Laboratory data

formula	bulk modulus (experimental) [GPa]
KCl0.402Br0.598 (adiabatic, 673 K)	13.47
KCl (Fm-3m, rock salt, adiabatic, from single-crystal elastic constants, 297 K)	18.03